Values from experiment

SmS (mixed-valence, second transition, from the collapsed mixed-valence phase, approximate) was studied experimentally, and its transition pressure equals 20 kbar.
As measured, RbCl (Fm-3m, NaCl type, to CsCl type, 293 K) is found to have a transition pressure of 5 kbar.
PbI2 was studied experimentally, and its transition pressure equals 5 kbar.
NaAlSi2O6(H2O) (analcite II (monoclinic), to triclinic analcite III, 296 K) was studied experimentally, and its transition pressure equals 19 kbar.
As measured, NaNO3 (R-3c, calcite type, to ferroelectric R3c phase) is found to have a transition pressure of 45 kbar.
K2Cr2O7 (IV, to V, 373 K) was studied experimentally, and its transition pressure equals 86 kbar.
Bi (315 K) was studied experimentally, and its transition pressure equals 27 kbar.
CdTe (F-43m, zincblende, to rock-salt (B1)) was studied experimentally, and its transition pressure equals 36 kbar.